Laboratory data

Task: give the experimental result for AlN (film, in the basal plane).
Answer: Young's modulus 323 GPa

Task: give the experimental result for Cu (polycrystal).
Answer: Young's modulus 118.66 GPa

Task: give the experimental result for HfC (Fm-3m, rocksalt, 298 K).
Answer: Young's modulus 420 GPa

Q: What Young's modulus has been measured for Al2O3 (ceramic, 99% Al2O3 ceramic)?
A: 382 GPa.

Q: What Young's modulus has been measured for SiC (ceramic, commercial sintered SiC (SSiC))?
A: 430 GPa.

Q: What Young's modulus has been measured for SiC (CVD material, 298 K)?
A: 465 GPa.

Task: give the experimental result for SiO2 (amorphous, film, thermal oxide, 0.4 um thick).
Answer: Young's modulus 85 GPa

Q: What Young's modulus has been measured for Cu (film, electroplated)?
A: 98.1 GPa.

Task: give the experimental result for Zr (hexagonal).
Answer: Young's modulus 96 GPa

Q: What Young's modulus has been measured for B4C?
A: 439.34 GPa.

Q: What Young's modulus has been measured for Al2O3 (sapphire, fiber grown by EFG, along c)?
A: 453 GPa.

Q: What Young's modulus has been measured for BaTiO3 (ceramic, poled ceramic, not fully dense)?
A: 110 GPa.

Q: What Young's modulus has been measured for TiC (Fm-3m, film, rock-salt)?
A: 450 GPa.

Q: What Young's modulus has been measured for SiO2 (amorphous, film, thermally grown oxide)?
A: 70 GPa.

Task: give the experimental result for MgF2 (polycrystal, hot-pressed Irtran, 298 K).
Answer: Young's modulus 114 GPa

Task: give the experimental result for Nd.
Answer: Young's modulus 37.9 GPa

Task: give the experimental result for B4C (ceramic, typical value, 298 K).
Answer: Young's modulus 440 GPa

Task: give the experimental result for Al2O3 (ceramic, typical biomaterial ceramic).
Answer: Young's modulus 380 GPa

Q: What Young's modulus has been measured for SiO2 (amorphous, fused silica)?
A: 67 GPa.

Q: What Young's modulus has been measured for Cu (Fm-3m, fcc, 99.95% Cu, 0.04% O)?
A: 117.68 GPa.

Q: What Young's modulus has been measured for Hf (294 K)?
A: 136.31 GPa.

Task: give the experimental result for V (Im-3m, bcc, average modulus).
Answer: Young's modulus 131 GPa

Q: What Young's modulus has been measured for Ta (polycrystal)?
A: 193.9 GPa.

Q: What Young's modulus has been measured for Si3N4 (film, sputtered, 290 nm thick)?
A: 130 GPa.